Laboratory data

formula & method & Young's modulus [GPa] \\
\hline
Ta2O5 (film, e-beam deposited on Co-Cr substrate) & experiment & 119 \\
Fe (whisker, 2-10 micron) & experiment & 200 \\
Gd (isotropic mean value) & experiment & 56 \\
Ge (along [111], 300 K) & experiment & 154 \\
W (metallic wire) & experiment & 405 \\
Ga2O3 (C2/m, β, suspended LPCVD nanoflakes, extracted from multimode resonances) & experiment & 261 \\
ZnS (polycrystal, CVD multispectral grade) & experiment & 88 \\
CaCO3 (calcite, in the basal plane) & experiment & 88 \\
C (graphite, along c, 293 K) & experiment & 35 \\
Al2O3 (sapphire, along fibre axis) & experiment & 470 \\
C (diamond, indenter tip value used in nanoindentation analysis) & experiment & 1140 \\
Si (film, polysilicon, phosphorus-doped, annealed at 1050 °C) & experiment & 174 \\
CdTe (polycrystal, 298 K) & experiment & 38 \\
Zn (polycrystal, textured sheet rolled to 2.27 mm, along rolling direction) & experiment & 80 \\
Al2O3 (sapphire) & experiment & 410 \\
MoSi2 (ceramic, typical value) & experiment & 407 \\